Measured properties

As measured, SiC (ceramic, sintered, 293 K) is found to have a longitudinal speed of sound of 12 km/s.
As measured, NaBi(MoO4)2 (scheelite type, along [100]) is found to have a longitudinal speed of sound of 4.4 km/s.
As measured, K0.25Rb0.75Cl (Fm-3m, rock salt, Hill average from single-crystal stiffnesses, 300 K) is found to have a longitudinal speed of sound of 3.2 km/s.
As measured, SiO2 (quartz) is found to have a longitudinal speed of sound of 6.1 km/s.
As measured, Al2O3 (ceramic, AD995 alumina, density 3.88 g/cm3) is found to have a longitudinal speed of sound of 11 km/s.
As measured, Cu is found to have a longitudinal speed of sound of 4.8 km/s.
Al2O3 (along [100]) was studied experimentally, and its longitudinal speed of sound equals 11 km/s.
As measured, Al2O3 (R-3c, α, along c) is found to have a longitudinal speed of sound of 11 km/s.
As measured, Ta2O5 (film, textured sputtered film) is found to have a longitudinal speed of sound of 4.8 km/s.
Li (along [100], 298 K) was studied experimentally, and its longitudinal speed of sound equals 5.2 km/s.
Fe2SiO4 (Pnma, olivine, Hill average of single-crystal constants, 298 K) was studied experimentally, and its longitudinal speed of sound equals 6.8 km/s.
Mg1.7Fe0.22SiH0.16O4 (Fd-3m, ringwoodite, hydrous, about 1 wt% H2O; isotropic average from moduli, 298 K) was studied experimentally, and its longitudinal speed of sound equals 9.3 km/s.